Reported measurements

| composition | unit cell, measured |
|---|---|
| Ti2O3 (rhombohedral) | a = 5.14 Å, c = 13.66 Å |
| KAl0.903B0.097Si3O8 (sanidine, bulk synthesis composition) | a = 8.6 Å, b = 13 Å, c = 7.16 Å |
| FeS (troilite, hexagonal 2C) | a = 5.96 Å, c = 11.75 Å |
| CsAgTlF6 (Fd-3m, RbNiCrF6 type) | a = 10.89 Å |
| Co3Sn2S2 (rhombohedral, 110 K) | a = 5.36 Å |
| Pb2As2S5 (dufrénoysite) | b = 25.74 Å |
| Na2Te (Fm-3m, C1) | a = 7.29 Å |
| K2MnF6 (powder, hexagonal) | a = 5.67 Å |
| FeCr2O4 (Fd-3m, spinel) | a = 8.36 Å |
| ThCdO3 (perovskite, distorted perovskite, multiple cell) | a = 8.74 Å, b = 8.74 Å, c = 8.74 Å |
| Sr3LaTa3O12 (R-3m, 12-layer perovskite) | a = 5.65 Å, c = 27.25 Å |
| KAlSi3O8 (microcline, 298 K) | a = 8.58 Å, b = 12.96 Å, c = 7.22 Å |
| Pb3SO6 (α, triclinic, 45 K) | a = 7.14 Å, b = 5.75 Å, c = 8.05 Å |
| KNbO3 (orthorhombic perovskite) | a = 3.97 Å, b = 5.7 Å, c = 5.72 Å |
| (NH4)2CdFe(NO2)6 (J2_1 or related cubic structure) | a = 10.3 Å |
| Ac2S3 (I-43d, D7_3) | a = 8.97 Å |
| As2O3 (claudetite) | b = 12.9 Å, c = 4.53 Å |
| HfO2 (cubic) | a = 5.1 Å |
| Mg(OH)2 (P-3m1) | a = 3.14 Å, c = 4.77 Å |
| Y7O6F9 (vernier structure, n = 7) | a = 5.42 Å, b = 38.62 Å, c = 5.53 Å |
| Mn1.02CoGe0.98 (powder, TiNiSi type, 298 K) | a = 5.94 Å, b = 3.83 Å, c = 7.06 Å |
| Ge2Sb2Te5 (trigonal) | c = 17.24 Å |
| Sr2VO4 (powder) | a = 3.83 Å, c = 12.57 Å |
| Nd1.32Ce0.27Sr0.41CuO3.93 | a = 3.86 Å, c = 12.48 Å |